Measured properties

| compound | refractive index, measured |
|---|---|
| Hg2OCl (at 589 nm, terlinguaite, middle principal value) | 2.6 |
| Mg2Al4Si5O18 (at 589 nm, cordierite, greatest principal value) | 1.6 |
| Al2SiO5 (andalusite, red light, natural mineral, middle principal value) | 1.6 |
| RbBr (at 10000 nm, cubic) | 1.5 |
| YVO4 (I41/amd, at 630 nm, zircon type, in the basal plane) | 2 |
| TiO2 (film, at 550 nm) | 2.2 |
| CaAl2Si7O18(H2O)7 (stellerite, single listed index) | 1.5 |
| K3H(SO4)2 (at 589 nm, middle principal value) | 1.5 |
| KFe(SO4)2(H2O)4 (at 589 nm, goldichite, greatest principal value) | 1.6 |
| CsF (emission peak 390 nm) | 1.5 |
| HgTe (zincblende, 300 K) | 3.9 |
| Ag (at 400 nm) | 0.17 |